Values from experiment

In the laboratory, K2CdGe3Se8 (monoclinic) shows a monoclinic angle β of 95.306 °.
According to lab measurements, Al2Si2O5(OH)4 (dickite) has a monoclinic angle β of 96.74 °.
According to lab measurements, CaSnOSiO4 (malayaite) has a monoclinic angle β of 113.4 °.
According to lab measurements, CaB3O4(OH)3(H2O) (colemanite, P21/a setting, 298 K) has a monoclinic angle β of 110.12 °.
In the laboratory, Cu5AgPbS4 (furutobeite) shows a monoclinic angle β of 101.57 °.
According to lab measurements, Gd4Si3S12 (monoclinic) has a monoclinic angle β of 102.67 °.
According to lab measurements, Rb2Ga4(HPO4)(PO4)4(H2O)0.5 (monoclinic) has a monoclinic angle β of 91.768 °.
According to lab measurements, BaBi0.4Pb0.6O3 (ceramic, perovskite, pseudo-monoclinic cell, pseudo-monoclinic perovskite subcell, a = c, 293 K) has a monoclinic angle β of 90.25 °.